Laboratory data

Researchers measured (NH4)3FeF6 (high spin, for Fe) and found that its effective paramagnetic moment is 6 μB.

When YbH2.56 (apparent value at this temperature, for Yb, 300 K) is measured, the effective paramagnetic moment is 3.2 μB.

When Cs2MoCl6 (for Mo, 298 K) is measured, the effective paramagnetic moment is 2.2 μB.

When Ho5Co6Sn18 (I41/acd, Tb5Rh6Sn18 type, for Ho) is measured, the effective paramagnetic moment is 8.2 μB.

Researchers measured SmOs4Sb12 (filled skutterudite, Curie-Weiss fit with van Vleck term, for Sm) and found that its effective paramagnetic moment is 0.63 μB.

When (NH4)2Fe(SO4)2(H2O)6 (for Fe, 80 K) is measured, the effective paramagnetic moment is 5.4 μB.

When KUO3 (for U, 130 to 300 K) is measured, the effective paramagnetic moment is 0.66 μB.

Researchers measured Fe3C (cementite, DO11, for Fe) and found that its effective paramagnetic moment is 3.9 μB.

When CeGa (fit above about 73 K, for Ce) is measured, the effective paramagnetic moment is 2.7 μB.

When Pr0.1Y0.9Ni2 (Fd-3m, C15 (MgCu2 type), for Pr) is measured, the effective paramagnetic moment is 3.6 μB.

When Ni3Al (for Ni) is measured, the effective paramagnetic moment is 1.3 μB.

When PuCoGa5 (modified Curie-Weiss fit, for Pu) is measured, the effective paramagnetic moment is 0.7 μB.